Reported measurements

| compound | Néel temperature [K], experimental |
|---|---|
| MnAu2 (I4/mmm, body-centred tetragonal, helimagnetic order) | 366 |
| Ca2SmRuO6 (double perovskite) | 10 |
| MnTe (P63/mmc, NiAs (B8_1) type, from susceptibility maximum, resistivity and specific heat anomalies) | 307 |
| GdBa2Cu3O7 (ordering of Gd moments, oxygen content near 7, approximate) | 2.2 |
| CrSe (annealed) | 94 |
| DyNiGe (Pnma, TiNiSi type) | 6 |
| LaMnO3 (orthorhombic, approximate, canted antiferromagnet) | 140 |
| MnSi (cubic, helimagnetic ordering (long-period helix)) | 30 |
| YCrO3 (orthorhombic) | 142 |
| Gd0.6Y0.4 (onset of spiral order) | 196 |
| MnAu2 (helical order) | 363 |
| MnPt (P4/mmm, CuAuI type, atomically ordered) | 975 |
| Cr0.86Rh0.14 | 438 |
| Fe0.259Zn0.741F2 | 19 |
| Ho (helical antiferromagnet below this) | 133 |
| Bi0.5Ca0.5MnO3 (Pnma, orthorhombic perovskite, approximate, from broad magnetization maximum) | 150 |
| Ce (hexagonal sites) | 14 |
| La2CuO4 | 304 |
| Ho | 132 |
| FeV2S4 | 131 |
| LuFeO3 (Fe sublattice ordering) | 628 |
| TbSb | 15 |
| RuSr2GdCu2O8 (Ru sublattice ordering) | 102 |
| CoO (Fm-3m, NaCl type) | 290 |